Values from experiment

- Na (Fm-3m, cF4-Cu type (Na-II), to cI16-Li type (Na-III), 298 K): transition pressure (measured) 105 GPa
- Fe2O3 (hematite, onset, to high-pressure phase, coexisting phases above): transition pressure (measured) 48 GPa
- V (Im-3m, bcc, to rhombohedral, Ne pressure medium, approximate): transition pressure (measured) 60 GPa
- HgTe (cinnabar, to NaCl structure, on pressure increase, 298 K): transition pressure (measured) 8 GPa